Measured properties

## MgAl2O4 (Fd-3m, spinel, 293 to 673 K)
Measured results
linear thermal expansion coefficient: 8.1 10⁻⁶/K

## Cu (99.9% purity, 293 to 573 K)
Measured results
linear thermal expansion coefficient: 17 10⁻⁶/K

## Si3N4 (ceramic, hot-pressed, 298 K)
Measured results
linear thermal expansion coefficient: 2.7 10⁻⁶/K

## NaF (873 K)
Measured results
linear thermal expansion coefficient: 45 10⁻⁶/K

## TiC (285 to 543 K)
Measured results
linear thermal expansion coefficient: 7.74 10⁻⁶/K

## KAlSi2O6 (leucite, cubic, 1093 to 1273 K)
Measured results
linear thermal expansion coefficient: 3 10⁻⁶/K

## Gd2Fe14B (paramagnetic, mean from Curie temperature to 1000 K)
Measured results
linear thermal expansion coefficient: 15.6 10⁻⁶/K

## La0.3Sr0.7Al0.65Ta0.35O3 (cubic perovskite)
Measured results
linear thermal expansion coefficient: 10 10⁻⁶/K

## Zn (rounded to one significant figure)
Measured results
linear thermal expansion coefficient: 30 10⁻⁶/K

## TiO2 (axis average (2a+c)/3, 299 to 1383 K)
Measured results
linear thermal expansion coefficient: 9.13 10⁻⁶/K

## CaF2 (Fm-3m)
Measured results
linear thermal expansion coefficient: 18.4 10⁻⁶/K

## Si3N4 (ceramic, high temperature, printed as at 1260 K)
Measured results
linear thermal expansion coefficient: 3.2 10⁻⁶/K

## AgCl
Measured results
linear thermal expansion coefficient: 32.4 10⁻⁶/K

## Sr5(PO4)3Br (apatite, along c, 298 to 1173 K)
Measured results
linear thermal expansion coefficient: 15.9 10⁻⁶/K

## AlN (hexagonal, 298 to 1273 K)
Measured results
linear thermal expansion coefficient: 6 10⁻⁶/K

## YLiF4 (tetragonal, Nd-doped laser crystal, along c)
Measured results
linear thermal expansion coefficient: 9.5 10⁻⁶/K